The bandgap of HfZr2 is 0 eV, as it is metallic.

Take the bandgap of Ti0.95Zr0.05O2 to be approximately 2.81 eV.